Reported measurements

[experimental] LaPtMg (P-62m, ZrNiAl type): unit cell = a = 7.62 Å, c = 4.175 Å
[experimental] KGd(WO4)2 (monoclinic): unit cell = a = 8.095 Å, b = 10.43 Å, c = 7.588 Å